Values from experiment

ScFe4Al8 (coexisting with spin-glass state) | experimental | magnetic order antiferromagnetic
Co2MnSn | experimental | magnetic order ferromagnetic
MnUO4 (Imma, orthorhombic Ibmm) | experimental | magnetic order antiferromagnetic
Ce(Ru0.85Rh0.15)2Si2 (incommensurate sinusoidal spin-density wave) | experimental | magnetic order antiferromagnetic
Li0.5Fe2.5O4 (P4332, ordered spinel) | experimental | magnetic order ferrimagnetic
MnS (powder, β, 4.2 K) | experimental | magnetic order antiferromagnetic
Fe2As | experimental | magnetic order antiferromagnetic
Cs2MnCl4(H2O)2 (triclinic) | experimental | magnetic order antiferromagnetic
Sc2MnIr5B2 | experimental | magnetic order ferromagnetic
MnBi2Te4 (R-3m) | experimental | magnetic order antiferromagnetic
CoVSb (F-43m, C1_b half-Heusler) | experimental | magnetic order ferromagnetic
Rb2CrCl4 (orthorhombically distorted K2NiF4 type) | experimental | magnetic order ferromagnetic